When Pb5(PO4)3Cl (at 405 nm, pyromorphite, along c) is measured, the refractive index is 2.131. Researchers measured Mg3(PO4)2(H2O)8 (at 589 nm, bobierrite) and found that its refractive index is 1.52. When CdSnP2 (I-42d, at 1600 nm, chalcopyrite, in the basal plane) is measured, the refractive index is 3.1. When NaAlSi3O8 (P-1, at 589 nm, albite, natural, Ab 98.0 mol%, middle principal value) is measured, the refractive index is 1.533.